{"formula": "Th (α, fcc)", "source": "measured", "unit cell": "a = 5.07 Å"}
{"formula": "Li2NbOF5 (P-31m, powder, Li2ZrF6 type)", "source": "measured", "unit cell": "a = 4.97 Å, c = 4.57 Å"}
{"formula": "PuOF (tetragonal)", "source": "measured", "unit cell": "a = 4.05 Å, c = 5.71 Å"}
{"formula": "BaNiO2 (orthorhombic)", "source": "measured", "unit cell": "a = 5.73 Å, c = 4.73 Å"}
{"formula": "Mn3Ga (I4/mmm, film, D0_22, on MgO (001))", "source": "measured", "unit cell": "c = 7.07 Å"}
{"formula": "VO2 (P42/mnm, rutile, high-temperature, 360 K)", "source": "measured", "unit cell": "c = 2.85 Å"}
{"formula": "Ti2PbC (MAX phase)", "source": "measured", "unit cell": "a = 3.2 Å, c = 13.81 Å"}
{"formula": "Tl4O3 (monoclinic)", "source": "measured", "unit cell": "a = 7.62 Å, b = 3.47 Å, c = 10.89 Å"}
{"formula": "SmAlO3 (perovskite, cubic or pseudocubic perovskite cell)", "source": "measured", "unit cell": "a = 3.73 Å"}
{"formula": "Tl2PbGeS4 (monoclinic)", "source": "measured", "unit cell": "a = 8.91 Å"}
{"formula": "PbAl2Si2O8 (celsian, 298 K)", "source": "measured", "unit cell": "a = 8.4 Å, b = 13.05 Å, c = 14.33 Å"}
{"formula": "KBaBP2O8 (I-42d, 298 K)", "source": "measured", "unit cell": "a = 7.2 Å, c = 14.3 Å"}
{"formula": "CaCO3 (R-3c, powder, calcite)", "source": "measured", "unit cell": "a = 4.99 Å, c = 17.08 Å"}
{"formula": "MgCu1.4Si0.6 (P63/mmc, C36, MgNi2 type)", "source": "measured", "unit cell": "a = 5 Å, c = 16 Å"}
{"formula": "SrZrO3 (I4/mcm, tetragonal, high-temperature form, above 900 C)", "source": "measured", "unit cell": "a = 5.85 Å, c = 8.3 Å"}
{"formula": "HfS2 (P-3m1)", "source": "measured", "unit cell": "c = 5.84 Å"}